When Ca(H2PO4)2(H2O)1 (at 589 nm, middle principal value) is measured, the refractive index is 1.5.

When K2Mg2V10O28(H2O)16 (P-1, at 589 nm, hummerite, middle principal value) is measured, the refractive index is 1.8.

When K8CaSi10O25 (at 589 nm, hexagonal, along c) is measured, the refractive index is 1.5.

When HFe(SO4)2(H2O)4 (Pnma, at 589 nm, rhomboclase, greatest principal value) is measured, the refractive index is 1.6.

When RbCl (at 589 nm) is measured, the refractive index is 1.5.

Researchers measured KAl3Si3O10(OH)2 (at 589 nm, muscovite, middle principal value) and found that its refractive index is 1.6.

When Al2O3 (R-3c, at 1e+08 nm, sapphire, at 3 GHz microwave frequency, in the basal plane) is measured, the refractive index is 3.1.

When KH (Fm-3m, at 589 nm, B1) is measured, the refractive index is 1.5.

When KLiMn2Si4O12 (C2/m, at 589 nm, norrishite 1M, middle principal value) is measured, the refractive index is 1.7.

When TiO2 (P42/mnm, rutile, visible light, in the basal plane) is measured, the refractive index is 2.6.

Researchers measured HgGa2S4 (at 11000 nm, along c) and found that its refractive index is 2.3.

Researchers measured ZnSe (polycrystal, nominal value for infrared window) and found that its refractive index is 2.4.

Researchers measured CaCO3 (Pnma, at 656 nm, aragonite, greatest principal value) and found that its refractive index is 1.7.

When ZrO2 (average index) is measured, the refractive index is 2.2.

Researchers measured Fe3O4 (visible light) and found that its refractive index is 2.3.

When Pb5(AsO4)3Cl (P63/m, at 589 nm, mimetite, in the basal plane) is measured, the refractive index is 2.1.

Researchers measured Na2SO3 (at 589 nm, along c, 298 K) and found that its refractive index is 1.5.

Researchers measured ZnGeP2 (tetragonal, in the basal plane, 293 K) and found that its refractive index is 3.2.

When Rb2Fe(SO4)2(H2O)6 (at 656 nm, middle principal value) is measured, the refractive index is 1.5.

When Co3(PO4)2(H2O)8 (at 589 nm, greatest principal value) is measured, the refractive index is 1.6.

When CsHgCl3 (at 671 nm, orthorhombic, mean index) is measured, the refractive index is 1.8.

Researchers measured (NH4)3B15O20(OH)8(H2O)4 (C2/c, at 589 nm, ammonioborite, greatest principal value) and found that its refractive index is 1.5.

When Te (at 586 nm, along c) is measured, the refractive index is 5.5.

When Ba4.5Ca4.5Al9Si12O42(SO4)2(OH)5 (P6/mmm, at 589 nm, wenkite, along c) is measured, the refractive index is 1.6.